Experimental results

Q: What shear modulus has been measured for MgO (polycrystal, hot-pressed, specimen density 3.574 g/cm3, 298 K)?
A: 130 GPa.

Q: What shear modulus has been measured for Pt0.678Rh0.322 (20 wt% Rh, 1073 K)?
A: 74 GPa.

Task: give the experimental result for PbMoO4 (I41/a, wulfenite, isotropic average, 298 K).
Answer: shear modulus 24 GPa

Q: What shear modulus has been measured for UN?
A: 97 GPa.

Task: give the experimental result for Ru (averaged experimental value referred to 0 K, 0 K).
Answer: shear modulus 191 GPa

Q: What shear modulus has been measured for Mg (minimum over directions, in the basal plane)?
A: 17 GPa.

Task: give the experimental result for Fe2Si2O6 (ferrosilite).
Answer: shear modulus 54 GPa

Task: give the experimental result for PbS (galena, Voigt-Reuss-Hill average, 298 K).
Answer: shear modulus 32 GPa

Task: give the experimental result for Ni.
Answer: shear modulus 78 GPa

Q: What shear modulus has been measured for Fe2O3 (polycrystal, trigonal, polycrystal average from single-crystal data, 293 K)?
A: 93 GPa.

Q: What shear modulus has been measured for Fe2SiO4 (Pnma, fayalite, isotropic Hashin-Shtrikman average from measured single-crystal stiffnesses, 298 K)?
A: 51 GPa.

Q: What shear modulus has been measured for BN (F-43m, polycrystal, cubic (c-BN), nanocrystalline)?
A: 407 GPa.

Task: give the experimental result for PbSe.
Answer: shear modulus 25 GPa

Task: give the experimental result for Zn (minimum over directions, along 41.8 deg from c).
Answer: shear modulus 27 GPa

Task: give the experimental result for Pb.
Answer: shear modulus 7 GPa

Task: give the experimental result for SiO2 (amorphous, 298 K).
Answer: shear modulus 31 GPa

Task: give the experimental result for B4C (ceramic, hot pressed).
Answer: shear modulus 188 GPa

Q: What shear modulus has been measured for Y1.82Th0.09O2.91 (ceramic, single-phase Y2O3 + 9 mol% ThO2, under 1% porosity, 298 K)?
A: 67 GPa.

Q: What shear modulus has been measured for K?
A: 1.3 GPa.

Q: What shear modulus has been measured for C (Fd-3m, diamond, on (111) plane, derived from elastic constants, along in (111) plane)?
A: 509 GPa.

Task: give the experimental result for Nb (293 K).
Answer: shear modulus 37 GPa

Q: What shear modulus has been measured for Al (single-crystal modulus for specimen axis along the given direction, along [111])?
A: 25 GPa.

Q: What shear modulus has been measured for Mg2SiO4 (wadsleyite (β), hydrous, 0.73 wt% H2O; finite-strain fit to zero pressure, 300 K)?
A: 102 GPa.

Q: What shear modulus has been measured for Si3N4 (ceramic)?
A: 115 GPa.